Measured properties

composition & method & bulk modulus [GPa] \\
\hline
C (Fd-3m, diamond, Rydberg-Vinet fit, updated ruby pressure scale, 300 K) & experiment & 448.9 \\